- K2Pt(CN)4Br2 (4f7/2, Pt4+, for Pt): core-level binding energy (lab-measured) 75.8 eV
- Bi (4p3/2, for Bi): core-level binding energy (lab-measured) 678.8 eV
- WN (film, W 4d5/2, worn surface of TiAlCrN/WN nano-multilayer coating, for W): core-level binding energy (lab-measured) 243.1 eV
- W (5p1/2, for W): core-level binding energy (lab-measured) 47 eV
- Pt (5p1/2, for Pt): core-level binding energy (lab-measured) 65.3 eV
- CaO (O 1s, average of database entries, for O): core-level binding energy (lab-measured) 530.3 eV
- CuCl (film, γ, Cu 2p3/2, Ar-sputtered, 1000 ALD cycles, for Cu): core-level binding energy (lab-measured) 932.5 eV
- Si (film, free Si component in PCVD Ti-Si-N composite film, for Si): core-level binding energy (lab-measured) 99.28 eV
- MoO3 (powder, α, orthorhombic, 3p3/2, for Mo): core-level binding energy (lab-measured) 398.9 eV
- CdTe (Cd 3d5/2, for Cd): core-level binding energy (lab-measured) 405.2 eV
- PrO2 (3d5/2, for Pr): core-level binding energy (lab-measured) 935.3 eV
- MoS2 (molybdenite, 3d3/2, nanosheets, for Mo): core-level binding energy (lab-measured) 232 eV
- Si ((111) face, 2p, n-type, larger escape depth about 1.5 nm, electron accumulation layer at surface, for Si): core-level binding energy (lab-measured) 99.65 eV
- AlF3 (α, Al 2s, for Al): core-level binding energy (lab-measured) 122 eV
- Cu3AsS4 (Pmn21, enargite, As 3d3/2, higher-energy of two fitted components, natural mineral surface, for As): core-level binding energy (lab-measured) 44 eV
- FeSO4 (2p, for Fe): core-level binding energy (lab-measured) 712.1 eV
- Tl (N7 (4f7/2), for Tl): core-level binding energy (lab-measured) 118 eV
- FeMnO3 (powder, cubic, 2p3/2, for Fe): core-level binding energy (lab-measured) 711.19 eV
- FeSO4 (1s, for O): core-level binding energy (lab-measured) 532.5 eV
- BiFeO3 (Bi 4f5/2, lightly Gd-doped sample, for Bi): core-level binding energy (lab-measured) 163.8 eV
- NiO (film, Ni 3p, p-type, sputtered with 16.67% O2, for Ni): core-level binding energy (lab-measured) 67 eV
- Y (2p3/2, for Y): core-level binding energy (lab-measured) 2078.3 eV
- BN (hexagonal, 1s, laser-ablation product containing flakes, for N): core-level binding energy (lab-measured) 397.8 eV
- Ni(OH)2 (β, 1s, for O): core-level binding energy (lab-measured) 531 eV
- MnPS3 (2p unresolved doublet, C 1s at 285.0 eV, for P): core-level binding energy (lab-measured) 132.9 eV
- I (3d3/2, for I): core-level binding energy (lab-measured) 630.8 eV
- KSeCN (powder, 2p3/2, relative to vacuum, charging-corrected with C 1s = 290.0 eV, for K): core-level binding energy (lab-measured) 296.5 eV
- TiO2 (film, 2p3/2, oxide layer on NaOH-treated Ti, for Ti): core-level binding energy (lab-measured) 459 eV
- Zr (2p3/2, for Zr): core-level binding energy (lab-measured) 2221.3 eV
- FeS (2p, for S): core-level binding energy (lab-measured) 161.6 eV
- Ba (3s, for Ba): core-level binding energy (lab-measured) 1293 eV
- Ce (3p3/2, for Ce): core-level binding energy (lab-measured) 1187 eV